Q: What Néel temperature has been measured for CoSb?
A: 40 K.

Q: What Néel temperature has been measured for PbFe0.5Ta0.5O3 (strongly sample dependent)?
A: 160 K.

Q: What Néel temperature has been measured for EuTiO3 (G-type antiferromagnetic)?
A: 5.3 K.

Q: What Néel temperature has been measured for EuCO3?
A: 1.05 K.

Q: What Néel temperature has been measured for Co0.67Te?
A: 115 K.

Task: give the experimental result for YMn2Ge2.
Answer: Néel temperature 395 K

Q: What Néel temperature has been measured for NiO?
A: 492 K.

Q: What Néel temperature has been measured for NdMn2 (P63/mmc, C14 Laves, first-order transition)?
A: 105 K.

Q: What Néel temperature has been measured for La2CuO4 (Cmce, orthorhombic Cmca, stoichiometric, approximate)?
A: 310 K.

Q: What Néel temperature has been measured for Eu (helical order)?
A: 91 K.

Q: What Néel temperature has been measured for ZnCr2Se4 (polycrystal, spinel)?
A: 20.7 K.

Task: give the experimental result for La1.88Sr0.12CuO4 (approximate, onset of NMR line broadening).
Answer: Néel temperature 40 K

Q: What Néel temperature has been measured for Ba(Fe0.98Co0.02)2As2?
A: 96 K.

Q: What Néel temperature has been measured for NaFeF3 (Cmcm, polycrystal, postperovskite, canted, weak ferromagnetism; phase recovered from high pressure)?
A: 46 K.

Q: What Néel temperature has been measured for GdAg2 (I4/mmm, MoSi2 type, approximate value)?
A: 25 K.

Task: give the experimental result for CeAl.
Answer: Néel temperature 9.4 K